Ge₁₀Rh₄Y₅ is a metal, with no bandgap.

CdGeP₂ (E_g = 1.8 eV) is a semiconductor.